When CsFeCl3(H2O)2 (canted, zero field, below ordering temperature) is measured, the magnetic order is antiferromagnetic. When LuCr(CN)6(H2O)4 (orthorhombic) is measured, the magnetic order is antiferromagnetic. Researchers measured CsMnCr(CN)6 (Prussian blue analogue) and found that its magnetic order is ferrimagnetic. Researchers measured Cr (complex antiferromagnetic structure) and found that its magnetic order is antiferromagnetic. Researchers measured MnAu2 (body-centered tetragonal, helical, metamagnetic, at low field) and found that its magnetic order is antiferromagnetic. Researchers measured SmFeAsO0.9F0.1 (P4/nmm, powder, ZrCuAsSi type) and found that its magnetic order is antiferromagnetic. Researchers measured Mn3Ir (cubic, noncollinear) and found that its magnetic order is antiferromagnetic. Researchers measured Eu2TiO4 (K2NiF4 type) and found that its magnetic order is ferromagnetic.